Experimental results

According to lab measurements, SiP2 (SiP2(r), GeAs2 type) has a unit cell of a = 13.99 Å.
According to lab measurements, BaSi2 (orthorhombic) has a unit cell of a = 8.92 Å, c = 11.58 Å.
According to lab measurements, K2WBr6 (tetragonal) has a unit cell of a = 7.22 Å, c = 10.64 Å.
In the laboratory, Y2.60Ca0.40Fe4.60Si0.40O12 (Ia-3d, garnet) shows a unit cell of a = 12.344 Å.
According to lab measurements, CdGa2S4 (orthorhombic, metastable high-temperature modification) has a unit cell of a = 12.88 Å, b = 7.8 Å, c = 6.13 Å.
According to lab measurements, V2O4(H2O)2 (lenoblite) has a unit cell of a = 2.995 Å, b = 4.82 Å, c = 14.8 Å.
In the laboratory, LaS (Fm-3m, rock-salt) shows a unit cell of a = 5.84 Å.
According to lab measurements, CsLi0.5Co1.5F6 (Fd-3m, RbNiCrF6 type) has a unit cell of a = 10.235 Å.
In the laboratory, CoFe2O4 (Fd-3m, film, spinel, nanocrystalline film, about 700 nm thick) shows a unit cell of a = 8.312 Å.
According to lab measurements, PbO (P4/nmm, red, tetragonal, 300 K) has a unit cell of a = 3.975 Å, c = 5.023 Å.
In the laboratory, CsBiSiS4 (monoclinic, 153 K) shows a unit cell of a = 9.335 Å, b = 6.931 Å, c = 12.812 Å.
According to lab measurements, Ca0.86Sr0.14CuO2 (ceramic, tetragonal, 298 K) has a unit cell of a = 3.863 Å, c = 3.213 Å.
In the laboratory, Co(NH3)5(N3)3 (orthorhombic) shows a unit cell of a = 12.997 Å, b = 8.031 Å, c = 10.414 Å.
In the laboratory, FeOCl (FeOCl type) shows a unit cell of a = 3.75 Å.
In the laboratory, Sr3Ti2O7 (Ruddlesden-Popper n=2) shows a unit cell of a = 3.9 Å.
According to lab measurements, TbCo3H3.32 (R-3m, powder, PuNi3 type) has a unit cell of a = 5.25 Å, c = 26.8 Å.